[measured] Cu2Sn3S7 (monoclinic): unit cell = b = 7.351 Å
[measured] NaNbO3 (orthorhombic perovskite, subcell): unit cell = c = 3.885 Å
[measured] Li7C24 (three times the repeat distance, after pressure release): unit cell = c = 11.1 Å
[measured] Rb2Zr(S2O7)3(H2SO4): unit cell = a = 7.732 Å, b = 11.108 Å, c = 13.508 Å
[measured] Na3Mg(CO3)2Br (Fd-3, northupite type): unit cell = a = 14.2 Å
[measured] LaMnO3.1 (powder, hexagonal cell, Mn oxidation state 3.20): unit cell = a = 5.519 Å, c = 13.33 Å
[measured] Na12Ca3Fe2Si12O36 (imandrite, natural mineral, Fe partly substituted by Mn, Ti, Zr): unit cell = a = 10.331 Å, b = 10.546 Å, c = 7.426 Å
[measured] Gd2Co7: unit cell = a = 5.017 Å, c = 36.309 Å
[measured] BaZrO3 (Pm-3m, powder, cubic perovskite, doped with 5% Eu): unit cell = a = 4.198 Å
[measured] TlCl1.17Br0.83: unit cell = a = 6.823 Å
[measured] TiAl2 (h-TiAl2, ZrGa2 type): unit cell = a = 12.094 Å, b = 3.959 Å, c = 4.032 Å
[measured] Pb3(PO4)2 (monoclinic, 298 K): unit cell = a = 13.806 Å, b = 5.695 Å, c = 9.427 Å
[measured] WO2.98 (monoclinic): unit cell = b = 3.847 Å
[measured] MnGd3AlS7 (P63): unit cell = a = 9.715 Å, c = 6.12 Å
[measured] PrFeO3 (distorted perovskite): unit cell = a = 5.495 Å, b = 5.578 Å, c = 7.81 Å
[measured] Er2O2Se (P-3m1, hexagonal La2O3 type): unit cell = a = 3.792 Å, c = 6.743 Å
[measured] TiCu4 (Au4Zr type): unit cell = b = 4.344 Å
[measured] Ca5Ta2TiO12 (ceramic, orthorhombic perovskite): unit cell = a = 5.502 Å, b = 7.893 Å, c = 5.668 Å
[measured] (NO)Dy2(NO3)7(H2O)4: unit cell = a = 8.089 Å, b = 11.448 Å, c = 21.155 Å
[measured] Ag3Sb (dyscrasite): unit cell = a = 2.99 Å, b = 5.23 Å, c = 4.82 Å
[measured] NbC0.70 (δ (fcc carbide)): unit cell = a = 4.431 Å
[measured] In2S3 (Fd-3m, β′, cubic spinel): unit cell = a = 10.746 Å
[measured] Nd5Fe18B18 (η, orthorhombic Nowotny phase): unit cell = a = 7.117 Å, b = 7.117 Å, c = 35.07 Å
[measured] Y2Fe14B: unit cell = a = 8.76 Å, c = 12.03 Å
[measured] Hg2Cl2 (β): unit cell = a = 4.482 Å, c = 10.91 Å
[measured] BaEu0.5Nb0.5O3 (perovskite, cubic or pseudocubic cell): unit cell = a = 4.243 Å
[measured] Nd(OH)2Cl (1s monoclinic): unit cell = c = 6.821 Å
[measured] H2O (P63/mmc, ice, hexagonal, 273 K): unit cell = a = 4.521 Å, c = 7.367 Å
[measured] Ti2AlN (hexagonal H phase, 673 K): unit cell = a = 2.999 Å, c = 13.65 Å
[measured] Zr(Al0.75Co0.25)2 (P63/mmc, C14): unit cell = a = 5.218 Å, c = 8.536 Å
[measured] CaB6O8(OH)4(H2O)3 (gowerite): unit cell = a = 12.882 Å, c = 6.558 Å
[measured] LuFeB4 (YCrB4 type, 298 K): unit cell = a = 5.848 Å